[measured] Sb (for Sb, along c, 773 to 903 K): diffusion prefactor D0 = 56 cm²/s
[measured] Ag (lattice self-diffusion, for Ag): diffusion prefactor D0 = 0.895 cm²/s
[measured] Ge (for O, 924 to 1124 K): diffusion prefactor D0 = 0.4 cm²/s
[measured] Nb (self-diffusion, for Nb): diffusion prefactor D0 = 1.3 cm²/s
[measured] Fe (Im-3m, α, for H): diffusion prefactor D0 = 0.002 cm²/s
[measured] InP (for Ag, 800 to 1200 K): diffusion prefactor D0 = 0.00036 cm²/s
[measured] Ti (polycrystal, β, first of two listed Arrhenius terms, for V, 1173 to 1818 K): diffusion prefactor D0 = 0.00031 cm²/s
[measured] Ti (α, for Co, along c, 871 to 1135 K): diffusion prefactor D0 = 0.032 cm²/s
[measured] Hf (α, sample contains 2.1% Zr, for Hf, along c, 1493 to 1883 K): diffusion prefactor D0 = 0.86 cm²/s
[measured] Au0.51Cd0.49 (Pm-3m, B2, for Cd, 623 to 873 K): diffusion prefactor D0 = 1.5 cm²/s
[measured] Fe0.9947V0.0053 (polycrystal, γ, for Fe, 1373 to 1573 K): diffusion prefactor D0 = 1.46 cm²/s
[measured] Fe0.857Ni0.143 (γ, for Ni, 1425 to 1673 K): diffusion prefactor D0 = 5 cm²/s
[measured] Ag0.782Pd0.218 (for Ag, 988 to 1215 K): diffusion prefactor D0 = 0.043 cm²/s
[measured] NaAlSi3O8 (albite, Ab97-99 composition, for O, 623 to 1073 K): diffusion prefactor D0 = 2.3e-09 cm²/s
[measured] Zr (Im-3m, polycrystal, β, for Zr, 1173 to 1513 K): diffusion prefactor D0 = 4.2e-05 cm²/s
[measured] Si (amorphous, formed by ion implantation, H below 0.06 at.%, for H): diffusion prefactor D0 = 22000 cm²/s
[measured] Ti (β, low-temperature term of two-exponential fit, for Mn, 1200 to 1900 K): diffusion prefactor D0 = 0.0076 cm²/s
[measured] Fe (Fm-3m, γ (fcc), self-diffusion, pure Fe, for Fe): diffusion prefactor D0 = 1.3 cm²/s
[measured] Cu0.736Zn0.264 (for Zn, 1073 to 1173 K): diffusion prefactor D0 = 0.85 cm²/s
[measured] Fe (γ, dilute solution, for P, 1553 to 1623 K): diffusion prefactor D0 = 28.3 cm²/s
[measured] Al0.2380Ni0.7620 (polycrystal, for Ni, 1273 to 1623 K): diffusion prefactor D0 = 4.41 cm²/s
[measured] W (about 0.1 wt% C, for C, 2073 to 3073 K): diffusion prefactor D0 = 0.00922 cm²/s
[measured] Cu (for P, 847 to 1319 K): diffusion prefactor D0 = 0.00305 cm²/s
[measured] Fe (γ, for Zn, 1289 to 1425 K): diffusion prefactor D0 = 0.62 cm²/s